formula	Debye temperature (lab-measured) [K]
Ti0.9Rh0.1 (cubic, calorimetric)	271
La (β)	132
BN (F-43m, zincblende, derived from infrared spectrum)	1700
Al (from specific heat at half the Dulong-Petit value, calorimetric)	394
Sb (calorimetric)	200
Fe3Si	477
InAs (cubic, 300 K)	248
Zr (low-temperature limit, calorimetric)	310
Se (calorimetric, 0 to 4.5 K)	151.7
CsI	100
H (solid, ortho-hydrogen)	105
NbSi2 (calorimetric)	608
Ru (from data between one third of the Debye temperature and the Debye temperature, resistivity)	426
CoSc (Pm-3m, CsCl type, extrapolated to 0 K, calorimetric)	446
NbSe2	210
Li (from heat capacity at T via T^3 law, calorimetric, 30 K)	356